Experiments find that Na2GeS3 (monoclinic) has a density of 2.51 g/cm³.
Experiments find that Au0.500Ag0.500 has a density of 14.87 g/cm³.